Measured properties

In the laboratory, InI shows a cohesive energy of 2.35 eV per atom. In the laboratory, Nb (Im-3m, bcc, heat of sublimation at absolute zero, 0 K) shows a cohesive energy of 7.45 eV per atom.